MnO (298 K) | measured | formation enthalpy -389.1 kJ/mol
P4O10 | measured | formation enthalpy -2983.1 kJ/mol
POBr3 (relative to white phosphorus, 298 K) | measured | formation enthalpy -479 kJ/mol
Ag2O (298 K) | measured | formation enthalpy -30.5 kJ/mol
CaAl2SiO6 (clinopyroxene, 298 K) | measured | formation enthalpy -3307 kJ/mol
AlOOH (boehmite, 298.15 K) | measured | formation enthalpy -996.4 kJ/mol
RbOH (298.15 K) | measured | formation enthalpy -418.2 kJ/mol
SrSe (third-law evaluation of vapour pressures at 1853 K using estimated entropy and heat capacity, uncertainty 65 kJ/mol, 298 K) | measured | formation enthalpy -416 kJ/mol